Sn (white, tetragonal, atomisation enthalpy at 298 K, 298 K) | experimental | cohesive energy 301.2 kJ/mol
Pd (standard enthalpy of atomisation from the element's standard state, not 0 K energy) | experimental | cohesive energy 375 kJ/mol
Hf (standard atomisation enthalpy) | experimental | cohesive energy 669 kJ/mol
Co (enthalpy of atomisation at 298 K, not 0 K, 298 K) | experimental | cohesive energy 426.7 kJ/mol
Cu (sublimation enthalpy) | experimental | cohesive energy 338 kJ/mol
Mg (standard enthalpy of atomisation, 298 K) | experimental | cohesive energy 146 kJ/mol
Rb (standard enthalpy of atomisation) | experimental | cohesive energy 86 kJ/mol
K (Im-3m, bcc) | experimental | cohesive energy 90.85 kJ/mol
Ce (heat of atomisation) | experimental | cohesive energy 423 kJ/mol
Np (atomization enthalpy at 298 K, not 0 K, 298 K) | experimental | cohesive energy 464.8 kJ/mol
Co | experimental | cohesive energy 426 kJ/mol
Sb (atomisation enthalpy at 298 K, 298 K) | experimental | cohesive energy 262.3 kJ/mol